Fe2Cr0.96Mn0.04Al (B2 type, disordered) | measured | magnetic order ferromagnetic
Fe4Se5 (Fe-vacancy-ordered √5×√5×1 superstructure, insulating) | measured | magnetic order antiferromagnetic
Y2Ru2O7 (Fd-3m, pyrochlore, Ru sublattice ordering) | measured | magnetic order antiferromagnetic
K2MnF4 (I4/mmm, K2NiF4 type) | measured | magnetic order antiferromagnetic
FeBO3 (easy-plane anisotropy) | measured | magnetic order antiferromagnetic
Ni49.2Mn29.6Ga21.2 (10M martensite) | measured | magnetic order ferromagnetic
Sr2IrO4 (K2NiF4 type) | measured | magnetic order antiferromagnetic
La0.5Ca0.5MnO3 (CE-type, charge-ordered ground state) | measured | magnetic order antiferromagnetic
CeTiO3 (orthorhombic perovskite) | measured | magnetic order antiferromagnetic
Mn1.85Co0.15Sb (ferrimagnetic above about 117 K) | measured | magnetic order antiferromagnetic
LaSrCrO4 | measured | magnetic order antiferromagnetic
GdVO4 (tetragonal) | measured | magnetic order antiferromagnetic